Measured properties

In the laboratory, ZrO2 (ceramic, engineering ceramic) shows a density of 6000 kg/m³.
According to lab measurements, Al4Si4O10(OH)8 (P-1, kaolinite 1Tc) has a density of 2600 kg/m³.
In the laboratory, MgSiO3 (garnet, high-pressure phase, value at zero pressure, 290 K) shows a density of 3513 kg/m³.
According to lab measurements, Cs (200 K) has a density of 1907 kg/m³.
In the laboratory, Ce2Mg3(NO3)12(H2O)24 (302 K) shows a density of 2086 kg/m³.
According to lab measurements, HgS (β, 298 K) has a density of 7730 kg/m³.
In the laboratory, Th (theoretical (fully dense), 298 K) shows a density of 11720 kg/m³.
In the laboratory, K2SeO4 (orthorhombic, 298 K) shows a density of 3066 kg/m³.
In the laboratory, Bi2Al4O9 (Pbam) shows a density of 6220 kg/m³.
According to lab measurements, BiBr3 (298 K) has a density of 5720 kg/m³.
In the laboratory, Na0.6Ca0.4Al1.4Si2.6O8 (andesine) shows a density of 2670 kg/m³.
According to lab measurements, CO2 (solid, 198 K) has a density of 1557 kg/m³.